- SmI3 (R-3, BiI3 type): unit cell (measured) c = 20.8 Å
- Ag2Cu6Pb25Bi26S68 (neyite): unit cell (measured) a = 37.53 Å, b = 4.07 Å, c = 43.7 Å
- Ta2N (hexagonal): unit cell (measured) a = 3.05 Å, c = 4.95 Å
- TiN (Fm-3m, rock-salt, relaxed): unit cell (measured) a = 4.242 Å